Laboratory data

Ir (mean coefficient, 373 K) was studied experimentally, and its linear thermal expansion coefficient equals 6.5 10⁻⁶/K.
As measured, (ZrO2)0.97(Y2O3)0.03 (ceramic, tetragonal, pressureless sintered) is found to have a linear thermal expansion coefficient of 10 10⁻⁶/K.